{"formula": "PbCO3 (cerussite, at about 100 MHz, along a)", "source": "measured", "static permittivity": 26}
{"formula": "BaTiO3 (constant stress (free), along a)", "source": "measured", "static permittivity": 2920}
{"formula": "SiC (hexagonal, 300 K)", "source": "measured", "static permittivity": 10}
{"formula": "LiTaO3 (0.02% Fe-doped)", "source": "measured", "static permittivity": 43}
{"formula": "SiO2 (quartz, at 390 GHz)", "source": "measured", "static permittivity": 4.4}
{"formula": "Si3N4 (bulk material)", "source": "measured", "static permittivity": 7.9}
{"formula": "Ba(La0.5Ta0.5)O3 (ceramic, at 8.7 GHz)", "source": "measured", "static permittivity": 27}
{"formula": "CuI (4 K)", "source": "measured", "static permittivity": 6.5}
{"formula": "PbTiO3 (film, at 1 kHz, 3 mol% Nb doped, (001) oriented, along c)", "source": "measured", "static permittivity": 190}
{"formula": "Se (hexagonal, 300 K)", "source": "measured", "static permittivity": 8.5}
{"formula": "SiO2 (α-quartz, constant stress, along c, 298 K)", "source": "measured", "static permittivity": 4.7}
{"formula": "CuFe2O4 (magnitude, at 172.5 MHz, 298 K)", "source": "measured", "static permittivity": 11}
{"formula": "ZnSe (clamped)", "source": "measured", "static permittivity": 9.1}
{"formula": "TeO2 (P41212, paratellurite, 300 K)", "source": "measured", "static permittivity": 23}
{"formula": "PbZr0.25Ti0.75O3 (film, sputtered, at 1 kHz, approximate, 298 K)", "source": "measured", "static permittivity": 300}
{"formula": "Ca0.9Pb0.1Ti0.9Fe0.05Nb0.05O3 (ceramic, at microwave frequency)", "source": "measured", "static permittivity": 164}
{"formula": "BaSO4 (barite, along c)", "source": "measured", "static permittivity": 8.2}
{"formula": "Si3N4 (amorphous, film, sputtered gate dielectric)", "source": "measured", "static permittivity": 6.2}
{"formula": "NH4H2PO4 (low frequency, in the basal plane)", "source": "measured", "static permittivity": 56}
{"formula": "K2Mo2O7 (ceramic, microwave frequency, 94.1% dense, cold sintered at 120 C, 298 K)", "source": "measured", "static permittivity": 9.8}
{"formula": "Bi0.5Na0.5TiO3 (film, at 10 or 100 kHz)", "source": "measured", "static permittivity": 270}
{"formula": "BaTiO3 (ceramic, tetragonal perovskite, poled, free (constant stress), parallel to poling axis)", "source": "measured", "static permittivity": 1700}
{"formula": "RbH2AsO4 (paraelectric, point group -42m, clamped (constant strain), in the basal plane)", "source": "measured", "static permittivity": 39}
{"formula": "CuO (melaconite, 298 K)", "source": "measured", "static permittivity": 18}
{"formula": "CuSO4(H2O) (P-1, at 1.6 MHz)", "source": "measured", "static permittivity": 7}
{"formula": "KH2PO4 (at 9.4 GHz, along a, 298 K)", "source": "measured", "static permittivity": 42}
{"formula": "ZrS2 (in the basal plane)", "source": "measured", "static permittivity": 34}
{"formula": "Sm2SrZnO5 (ceramic, at 8.1 GHz)", "source": "measured", "static permittivity": 24}
{"formula": "Ga2O3 (film, 40 nm film by atomic layer deposition at 150 C)", "source": "measured", "static permittivity": 9.2}
{"formula": "Fe2O3 (R-3c, hematite, at radio frequencies)", "source": "measured", "static permittivity": 25}
{"formula": "Ca0.6Li0.05Nd0.15La0.1TiO3 (ceramic, at microwave (GHz) frequency)", "source": "measured", "static permittivity": 117}
{"formula": "Si3N4 (amorphous, film, printed as SiN, barrier film)", "source": "measured", "static permittivity": 7}